Reported measurements

When Si (singly negative vacancy term, at n = ni, for P) is measured, the diffusion prefactor D0 is 4.44 cm²/s.
Researchers measured CoFe (polycrystal, α, for Co, 1068 to 1218 K) and found that its diffusion prefactor D0 is 2 cm²/s.
Researchers measured Fe (α, for N) and found that its diffusion prefactor D0 is 0.0049 cm²/s.
Researchers measured Fe2O3 (R-3c, α, hematite, corundum, fixed oxygen pressure, for O, 1423 to 1523 K) and found that its diffusion prefactor D0 is 1e+11 cm²/s.
When CdTe (effective diffusion coefficient, for Ge) is measured, the diffusion prefactor D0 is 0.00164 cm²/s.
When Co (polycrystal, γ, for Fe, 1223 to 1643 K) is measured, the diffusion prefactor D0 is 0.11 cm²/s.
Researchers measured Hf (polycrystal, β, host contains 3 wt% Zr, for C, 2073 to 2373 K) and found that its diffusion prefactor D0 is 0.8 cm²/s.
When Na (polycrystal, for Rb, 273 to 358 K) is measured, the diffusion prefactor D0 is 0.15 cm²/s.
Researchers measured Si (for Li, 700 to 1100 K) and found that its diffusion prefactor D0 is 0.0023 cm²/s.
When Fe (α, for C) is measured, the diffusion prefactor D0 is 2.2 cm²/s.
Researchers measured Pt (polycrystal, for Co, 1173 to 1323 K) and found that its diffusion prefactor D0 is 19.6 cm²/s.
When W (Im-3m, bcc, first term of two-exponential fit, for W, 1703 to 3413 K) is measured, the diffusion prefactor D0 is 0.04 cm²/s.
When PbS (p-type, 1e18 cm-3 excess S, for Pb, 773 to 1073 K) is measured, the diffusion prefactor D0 is 5.5e-07 cm²/s.
Researchers measured Fe0.8512Ni0.1488 (for Ni, 1425 to 1673 K) and found that its diffusion prefactor D0 is 5 cm²/s.
Researchers measured BeO (for Be, 1773 to 2273 K) and found that its diffusion prefactor D0 is 5.8e-05 cm²/s.
When Si (polycrystal, intragrain diffusion, B-doped, for H) is measured, the diffusion prefactor D0 is 4.2e-05 cm²/s.